formula	unit cell (experimental)
SiC (R3m, 57R)	a = 3.078 Å
BeO (P63mc, wurtzite, 298 K)	a = 2.698 Å, c = 4.38 Å
Ge2Sb2Te4 (Fm-3m, film, NaCl type, metastable)	a = 6.003 Å
C (monolayer, graphene, 300 K)	a = 2.46 Å
Ca3(PO4)2 (R3c, β)	a = 10.439 Å, c = 37.375 Å
Ir (fcc, 293 K)	a = 3.839 Å
CoAl2O4 (Fd-3m, spinel, quenched from 1473 K)	a = 8.105 Å
La0.83Sr0.17MnO3 (orthorhombic perovskite)	a = 5.547 Å, b = 7.79 Å, c = 5.502 Å
Ag2Te (α, monoclinic)	a = 8.18 Å, b = 4.48 Å, c = 8.09 Å
B (R-3m, β-rhombohedral, hexagonal axes)	a = 10.925 Å, c = 23.814 Å
Ni(NH4)4(P3O9)2(H2O)4	a = 8.645 Å, b = 14.698 Å, c = 8.774 Å
Ba0.65K0.35BiO2.57 (polycrystal, cubic perovskite, oxygen-deficient, annealed in N2)	a = 4.328 Å